[experimental] CsCd4Ga5Te12 (calculated from X-ray cell): density = 5.619 g/cm³
[experimental] Bi (specific gravity of solid metal): density = 9.75 g/cm³
[experimental] Ca5(PO4)3OH (P63/m, hydroxylapatite, calculated from X-ray cell): density = 3.16 g/cm³
[experimental] AlF3 (particle specific gravity): density = 2.9 g/cm³
[experimental] NbBr5 (orthorhombic, directly measured density): density = 4.36 g/cm³
[experimental] V2O3 (karelianite): density = 5.0216 g/cm³
[experimental] ZnCr2O4 (Fd-3m, spinel): density = 5.41 g/cm³
[experimental] GeO2 (P42/mnm, tetragonal): density = 6.3 g/cm³
[experimental] SiS2 (orthorhombic): density = 2.04 g/cm³
[experimental] Ni (nominal value, 300 K): density = 8.9 g/cm³
[experimental] BaZrSi3O9 (P-6c2, bazirite, calculated from the X-ray unit cell): density = 3.82 g/cm³
[experimental] RbHg11 (Pm-3m, BaHg11 type, X-ray density from lattice parameters): density = 12.48 g/cm³